Measured properties

By experiment, one obtains for Ag (cold worked, 293 K) a resistivity of 1.59 μΩ cm.